compound, source, Curie-Weiss temperature [K]
"GdMn12 (I4/mmm, ThMn12 type, from data above the Neel temperature)", experimental, -80
"TlMnF3 (Pm-3m, cubic perovskite)", experimental, -138
"MnAl2O4 (Fd-3m, spinel, inversion degree 0.042, fit 40-300 K)", experimental, -153
"TbB12 (polycrystal, Curie-Weiss fit, 90 to 1200 K)", experimental, -41.4
"ZnMn2Te4 (Fd-3m, spinel, sample contains ZnTe and unknown impurity)", experimental, -500
"Co0.2Mg0.8Al2O4 (Fd-3m, spinel, quenched from 1100 C)", experimental, -10
Ce (dhcp), experimental, -38
ZrZn2, experimental, 32